Measured properties

Q: What reflectance has been measured for Nb (at 248 nm, from measured n and k)?
A: 48 %.

Task: give the experimental result for MoO2 (film, at 500 nm, CVD from dioxydichloride).
Answer: reflectance 16 %